Reported measurements

By experiment, one obtains for Er2Si2O7 a melting point of 1800 °C.

By experiment, one obtains for PdAl (β) a melting point of 1645 °C.

Measurements on Cs3GdF6 (congruent) yield a melting point of 997 °C.

Measurements on (XeF)(Sb2F11) (P21) yield a melting point of 63 °C.

Measurements on Pd4Be3 (incongruent (peritectic)) yield a melting point of 1200 °C.

Measurements on Ti3Ir (βW type, incongruent) yield a melting point of 1515 °C.

By experiment, one obtains for K2W2O7 a melting point of 650 °C.

Measurements on RbTiBr3 (congruent) yield a melting point of 804 °C.

Measurements on Fe (delta) yield a melting point of 1536 °C.

Measurements on Y2O3 yield a melting point of 2435 °C.

By experiment, one obtains for Pr2O3 a melting point of 2199 °C.

Measurements on CoO (Fm-3m, NaCl type) yield a melting point of 1805 °C.

By experiment, one obtains for Pb6Sb2Bi6Se18 (orthorhombic, congruent) a melting point of 677 °C.

Measurements on TiSi2 (Fddd, C54 orthorhombic) yield a melting point of 1540 °C.

By experiment, one obtains for Mn2TiO4 (spinel) a melting point of 1450 °C.

By experiment, one obtains for V2O3 (karelianite) a melting point of 1976 °C.

Measurements on FeO yield a melting point of 1370 °C.

Measurements on Pb4CrF11 (incongruent) yield a melting point of 592 °C.

Measurements on Li2CO3 (approximate) yield a melting point of 730 °C.

By experiment, one obtains for DyNbO4 (approximate) a melting point of 1949 °C.

Measurements on CaSO4 (in a closed container) yield a melting point of 1462 °C.

Measurements on Zn(NO3)2(H2O)4 (congruent) yield a melting point of 45.5 °C.

Measurements on Mo5Si3 (tetragonal) yield a melting point of 2160 °C.

Measurements on Pt0.823Ru0.177 (solidus) yield a melting point of 1780 °C.

By experiment, one obtains for AlBr3 a melting point of 97.8 °C.

Measurements on ThS2 (loses sulfur above 1900 C) yield a melting point of 1905 °C.

Measurements on Fe (δ-ferrite, bcc) yield a melting point of 1538 °C.

By experiment, one obtains for Na2CrO4(H2O)10 a melting point of 19.92 °C.

By experiment, one obtains for Bi3Tl2 a melting point of 213 °C.

By experiment, one obtains for Rh (rounded to nearest 10 C) a melting point of 1970 °C.

Measurements on Ca3B2O6 (congruent) yield a melting point of 1479 °C.

By experiment, one obtains for MnSiO3 a melting point of 1290 °C.